formula & method & superconducting temperature [K] \\
\hline
RbHgC8 & experiment & 1.41 \\
NaAlSi (P4/nmm, anti-PbFCl type) & experiment & 7 \\
(Cu0.5C0.5)Ba2Ca3Cu4O11 (oxygen excess delta, optimum Tc) & experiment & 117 \\
Ir0.37Nb0.63 (P42/mnm, D8b) & experiment & 2.32 \\
BiSr0.8Ca0.76Cu1.2O4.5 (ceramic, Bi-2212, double CuO2 layer, phase in multiphase sintered specimen, EPMA composition) & experiment & 80 \\
SmFeAsO0.85F0.15 (P4/nmm, polycrystal, ZrCuSiAs type, midpoint, nominal composition, annealed at 1160 C) & experiment & 41.7 \\
Bi2Sr2CaCu2O8 (nominal ideal oxygen content) & experiment & 80 \\
Bi2Sr2Ca2Cu3O10 (Bi-2223, highest reported, oxygen-deficient by unspecified amount) & experiment & 110 \\
Nb0.75Hf0.25 (β (bcc), cold worked 99.8%) & experiment & 9.6 \\
Nb3Sn (Pm-3n, film, A15, as-grown, undamaged) & experiment & 18.1 \\
Pd1.25Te2 (P-3m1, C6) & experiment & 2.2 \\
Sm1.85Ce0.15CuO4 (T', approximate onset, optimally doped, slightly oxygen-deficient) & experiment & 20 \\